- Si (amorphous SiO2 film, with SiO2, SiO2's edge is higher): size of the conduction band offset (experimental) 3.1 eV
- TiO2 (film, oxidised Ti film, with Al0.33Ga0.67N, Al0.33Ga0.67N's edge is higher): size of the conduction band offset (experimental) 1.1 eV
- ZrO2 (film, with Si, ZrO2's edge is higher): size of the conduction band offset (experimental) 1.23 eV
- GaN (deposited Al2O3 layer on GaN, with Al2O3, 298 K): size of the conduction band offset (experimental) 2.1 eV
- GdScO3 (film, with Si): size of the conduction band offset (experimental) 2 eV
- HfO2 (film, plasma-enhanced ALD film, with GaN, HfO2's edge is higher): size of the conduction band offset (experimental) 1 eV
- BaTiO3 (film, approximate; epitaxial a-axis film on Ge with half-monolayer Sr template, with Ge): size of the conduction band offset (experimental) 0.1 eV
- SiO2 ((0001) face, thermal oxide on 4H-SiC, Si face, with SiC, SiO2's edge is higher): size of the conduction band offset (experimental) 2.7 eV
- AlN (film, evaluated from XPS band alignment, with Si, AlN's edge is higher): size of the conduction band offset (experimental) 2.3 eV
- Zn0.53Cd0.47Se (film, from quantum well transitions fitted with envelope function model, with Zn0.13Mg0.87Se, Zn0.13Mg0.87Se's edge is higher, 298 K): size of the conduction band offset (experimental) 1.12 eV
- CuInSe2 (from XPS valence offset and band gaps, with ZnSe, ZnSe's edge is higher): size of the conduction band offset (experimental) 0.84 eV
- Ge (with GaAs, 298 K): size of the conduction band offset (experimental) 0.15 eV
- LaAlO3 (amorphous, film, with Si, LaAlO3's edge is higher): size of the conduction band offset (experimental) 1.8 eV
- GaAs (with Ga0.51In0.49P): size of the conduction band offset (experimental) 0.2 eV
- Si3N4 (film, nominal SiN film, with Al0.3Ga0.7N): size of the conduction band offset (experimental) 0.7 eV
- LaLuO3 (amorphous, film, with Si, LaLuO3's edge is higher): size of the conduction band offset (experimental) 2.1 eV
- ZnSe (type-II alignment, with BeTe, BeTe's edge is higher): size of the conduction band offset (experimental) 2.3 eV
- In0.53Ga0.47As (with Al0.52In0.48As, Al0.52In0.48As's edge is higher): size of the conduction band offset (experimental) 0.5 eV
- GaN (with AlN, AlN's edge is higher): size of the conduction band offset (experimental) 2 eV
- Si (hydrogenated amorphous Si (a-Si:H) on crystalline Si, with Si): size of the conduction band offset (experimental) 0.15 eV
- InAs (with AlSb, AlSb's edge is higher): size of the conduction band offset (experimental) 1.3 eV
- In0.53Ga0.47As (n-N isotype heterojunction, with InP, InP's edge is higher, 88 K): size of the conduction band offset (experimental) 0.21 eV
- ZnSnP2 (staggered gaps, with GaAs, GaAs's edge is higher): size of the conduction band offset (experimental) 0.03 eV
- Ta2O5 (film, with SiON interlayer from nitrided Si surface, with Si): size of the conduction band offset (experimental) 1.3 eV